formula	elastic constant C44 (measured) [GPa]
LiF (298 K)	63.58